{"formula": "Pt (enthalpy of atomisation at 298 K, 298.15 K)", "source": "lab-measured", "cohesive energy [kcal/mol]": 135.1}
{"formula": "Li (heat of atomisation from standard state)", "source": "lab-measured", "cohesive energy [kcal/mol]": 39}
{"formula": "Ru", "source": "lab-measured", "cohesive energy [kcal/mol]": 155.4}
{"formula": "Re (standard enthalpy of atomisation, 298 K)", "source": "lab-measured", "cohesive energy [kcal/mol]": 189}
{"formula": "CuI (four-coordinate structure)", "source": "lab-measured", "cohesive energy [kcal/mol]": 123}
{"formula": "Tm (enthalpy of sublimation at 298 K, 298 K)", "source": "lab-measured", "cohesive energy [kcal/mol]": 55.5}
{"formula": "HfC", "source": "lab-measured", "cohesive energy [kcal/mol]": 380}
{"formula": "Eu (bcc, heat of sublimation at 25 C, 298 K)", "source": "lab-measured", "cohesive energy [kcal/mol]": 42.5}
{"formula": "Mn (enthalpy of formation of gaseous atoms, 298 K)", "source": "lab-measured", "cohesive energy [kcal/mol]": 67}
{"formula": "K (heat of atomisation)", "source": "lab-measured", "cohesive energy [kcal/mol]": 21.5}
{"formula": "MgO (total bonding energy per mole of formula units)", "source": "lab-measured", "cohesive energy [kcal/mol]": 239}
{"formula": "Hf (enthalpy of atomization at 298 K, 298 K)", "source": "lab-measured", "cohesive energy [kcal/mol]": 148}
{"formula": "Au (heat of atomization at 298 K, 298 K)", "source": "lab-measured", "cohesive energy [kcal/mol]": 87.3}
{"formula": "K2O (atomization energy per formula unit)", "source": "lab-measured", "cohesive energy [kcal/mol]": 189.2}
{"formula": "C (Fd-3m, diamond, heat of sublimation)", "source": "lab-measured", "cohesive energy [kcal/mol]": 171}
{"formula": "CaCl2 (distorted rutile)", "source": "lab-measured", "cohesive energy [kcal/mol]": 290.7}
{"formula": "Sn (heat of formation of gaseous atoms)", "source": "lab-measured", "cohesive energy [kcal/mol]": 72}
{"formula": "B (enthalpy of sublimation)", "source": "lab-measured", "cohesive energy [kcal/mol]": 135}
{"formula": "Tl (heat of sublimation, approximate)", "source": "lab-measured", "cohesive energy [kcal/mol]": 40}
{"formula": "Pr (heat of atomization at 298 K, 298 K)", "source": "lab-measured", "cohesive energy [kcal/mol]": 80}
{"formula": "Ba (enthalpy of formation of gaseous atoms, 298 K)", "source": "lab-measured", "cohesive energy [kcal/mol]": 42.5}
{"formula": "Li2O (experimental atomization energy per formula unit)", "source": "lab-measured", "cohesive energy [kcal/mol]": 279.7}
{"formula": "Sn (I41/amd, β (white tin), heat of sublimation)", "source": "lab-measured", "cohesive energy [kcal/mol]": 72}
{"formula": "Rh", "source": "lab-measured", "cohesive energy [kcal/mol]": 132.5}